When Fe (γ, for Nb) is measured, the diffusion prefactor D0 is 5.6 cm²/s.
Researchers measured Fe (γ, for Fe) and found that its diffusion prefactor D0 is 0.2 cm²/s.
Researchers measured Fe93.2Co6.8 (polycrystal, bcc, for Co, 1153 to 1193 K) and found that its diffusion prefactor D0 is 5.72e-05 cm²/s.
When Fe (γ, 1.0 at% C, for C, 1023 to 1573 K) is measured, the diffusion prefactor D0 is 0.36 cm²/s.
When Mg2SiO4 (forsterite, for O) is measured, the diffusion prefactor D0 is 1.6 cm²/s.
When Si (furnace annealing, from doped polysilicon layer, at 1e20 As per cm3, for As, along [111], 1123 to 1323 K) is measured, the diffusion prefactor D0 is 0.9 cm²/s.
When W (for Cr, 1909 to 2658 K) is measured, the diffusion prefactor D0 is 0.85 cm²/s.
When Ag (polycrystal, for Cr, 1023 to 1215 K) is measured, the diffusion prefactor D0 is 3.3 cm²/s.
Researchers measured Se (amorphous, for Se) and found that its diffusion prefactor D0 is 7.6e-10 cm²/s.
When SiO2 (amorphous, film, glass source, for P) is measured, the diffusion prefactor D0 is 0.2 cm²/s.
When Si (low dopant concentration, for Ga) is measured, the diffusion prefactor D0 is 3.6 cm²/s.
When In0.47Pd0.53 (polycrystal, for Pd, 996 to 1425 K) is measured, the diffusion prefactor D0 is 0.6 cm²/s.
When Ti (polycrystal, beta, for C, 1373 to 1873 K) is measured, the diffusion prefactor D0 is 0.003 cm²/s.
When Al (Fm-3m, fcc, for Al) is measured, the diffusion prefactor D0 is 0.18 cm²/s.
When U (for Co, 1056 to 1262 K) is measured, the diffusion prefactor D0 is 0.00035 cm²/s.
When ZnSb (polycrystal, lattice term, above 400 C, for Sb, 673 to 773 K) is measured, the diffusion prefactor D0 is 30 cm²/s.
When KAlSi3O8 (orthoclase, Or94 composition, 40Ar, for Ar, 773 to 1073 K) is measured, the diffusion prefactor D0 is 0.014 cm²/s.
When Pb0.497Tl0.503 (for Pb, 480 to 596 K) is measured, the diffusion prefactor D0 is 0.21 cm²/s.
When Cu0.528Zn0.472 (polycrystal, β, disordered, for Co, 743 to 973 K) is measured, the diffusion prefactor D0 is 0.47 cm²/s.
Researchers measured Ti0.9Nb0.1 (for Nb, 1073 to 1523 K) and found that its diffusion prefactor D0 is 0.00068 cm²/s.
Researchers measured Si (for Si, 1473 to 1673 K) and found that its diffusion prefactor D0 is 1600 cm²/s.
Researchers measured PbS (Fm-3m, rock-salt, for Cu, 373 to 773 K) and found that its diffusion prefactor D0 is 0.005 cm²/s.
Researchers measured Pt (fcc, first term of two-exponential fit, for Pt) and found that its diffusion prefactor D0 is 0.06 cm²/s.
When Fe (γ, for H) is measured, the diffusion prefactor D0 is 0.0063 cm²/s.